Laboratory data

- CsZnGdTe3 (orthorhombic, approximate): band gap (measured) 2.12 eV
- Ag2S (P21/c, α, acanthite, bulk, approximate value): band gap (measured) 1.0 eV